Cu (fcc) | measured | density 8.9 g/cm³
Pb2CuCl2(OH)4 (P4mm, diaboleite, calculated from unit cell) | measured | density 5.4 g/cm³
Pb2Pd3 (plumbopalladinite, hexagonal) | measured | density 12 g/cm³
PbWO4 (I41/a, stolzite, calculated from unit cell) | measured | density 8.4 g/cm³